Laboratory data

Researchers measured YFeO3 (canted, weak net moment along c, along a) and found that its magnetic order is antiferromagnetic. Researchers measured La1.2Ca1.8Mn2O7 (I4/mmm, ceramic, Sr3Ti2O7 type) and found that its magnetic order is ferromagnetic. When Pb2MnWO6 (perovskite) is measured, the magnetic order is antiferromagnetic. When DyIr2Si2 (I) is measured, the magnetic order is antiferromagnetic.